Laboratory data

In the laboratory, RbTeCl5 (incongruent) shows a melting point of 518 °C. According to lab measurements, Sb (gray) has a melting point of 630.7 °C. In the laboratory, Te (grey) shows a melting point of 450 °C. In the laboratory, ReF6 (bcc) shows a melting point of 18.5 °C.